Values from experiment

formula, source, isomer shift [mm/s]
"SnO2 (relative to grey Sn, for Sn)", measured, -2.1
"Mg0.914Fe0.076Al1.999O4 (Fd-3m, spinel, vs room-temperature alpha-iron; tetrahedral Fe2+, major doublet; natural, unannealed, for Fe, 220 K)", measured, 0.89